- TiF4 (298 K): standard entropy (experimental) 133.96 J/(mol K)
- HgO (298 K): standard entropy (experimental) 70.45 J/(mol K)
- K2CrO4 (298 K): standard entropy (experimental) 200 J/(mol K)
- Co2SiO4 (Pnma, olivine, 298 K): standard entropy (experimental) 142.6 J/(mol K)
- CaAl12O19 (hibonite, 298 K): standard entropy (experimental) 388.91 J/(mol K)
- K (298 K): standard entropy (experimental) 64.4 J/(mol K)
- CaSO4 (298.15 K): standard entropy (experimental) 107 J/(mol K)
- As2S3 (298 K): standard entropy (experimental) 163.6 J/(mol K)
- MgB4 (298 K): standard entropy (experimental) 51.87 J/(mol K)
- PbCl2 (Pnma, C23, 298 K): standard entropy (experimental) 136.4 J/(mol K)
- CuCl (cubic, 298 K): standard entropy (experimental) 87 J/(mol K)
- Te (298 K): standard entropy (experimental) 49.5 J/(mol K)
- Zr (α, hexagonal, 298 K): standard entropy (experimental) 39 J/(mol K)
- Nb (Im-3m, A2 (bcc), 298 K): standard entropy (experimental) 36.55 J/(mol K)
- CrF2 (P21/c, 298 K): standard entropy (experimental) 86.7 J/(mol K)
- Ho (hexagonal): standard entropy (experimental) 76 J/(mol K)